Experimental results

## Cu(N3)2 (Pnma)
Measured results
density: 2.6 g/cm³

## AlAsO4(H2O)2 (Pbca, mansfieldite, calculated from X-ray cell)
Measured results
density: 3.1 g/cm³

## VOCl (298 K)
Measured results
density: 3.4 g/cm³

## ZrSiO4 (zircon, 298 K)
Measured results
density: 4.7 g/cm³